Measured properties

Researchers measured Ag0.841Mn0.159 and found that its density is 9.5 g/cm³.

When Sn (white tin, 293 K) is measured, the density is 7.3 g/cm³.

Researchers measured K4Mo(CN)8 (anhydrous salt, 298 K) and found that its density is 2.337 g/cm³.

Researchers measured Pt0.678Rh0.322 (293 K) and found that its density is 18.8 g/cm³.

When Pb2Cu(OH)(SO4)(AsO4) (arsentsumebite) is measured, the density is 6.46 g/cm³.

Researchers measured Cu2O (Pn-3m, cuprite, specific gravity of natural mineral) and found that its density is 6 g/cm³.

Researchers measured Tb2.33Pb0.505Se4 (cubic, calculated from X-ray cell) and found that its density is 7.7872 g/cm³.

When Fe8.99S10 (C2, pyrrhotite-5C, X-ray density, 100 K) is measured, the density is 4.67 g/cm³.